composition, source, unit cell
Rb2CrO4 (β-K2SO4 type), measured, "a = 7.999 Å, b = 6.301 Å, c = 10.725 Å"
"ScB2 (P6/mmm, 298 K)", measured, "a = 3.148 Å, c = 3.515 Å"
"ThMn12 (I4/mmm, ThMn12 type)", measured, "a = 8.74 Å, c = 4.95 Å"
"La2NiGe (I4/mcm, superstructure to the Cr5B3 type)", measured, "a = 7.947 Å, c = 14.262 Å"
"PbBi2S4 (galenobismutite, orthorhombic)", measured, b = 14.569 Å
(NH4)2IrF6 (hexagonal cell), measured, "a = 5.98 Å, c = 4.79 Å"
Bi2Mn4O10, measured, c = 5.766 Å
"Ru2MnSb (Fm-3m, L2_1)", measured, a = 6.2 Å
"FePb3Sn4Sb2S14 (cylindrite, Q component subcell of misfit layer structure)", measured, "a = 11.73 Å, b = 5.79 Å, c = 5.81 Å"
HgTe (zinc-blende), measured, a = 6.461 Å
K2W2O7, measured, "a = 3.883 Å, b = 13.653 Å, c = 5.96 Å"
MoO2 (monoclinic VO2 type), measured, "a = 5.584 Å, b = 4.842 Å, c = 5.608 Å"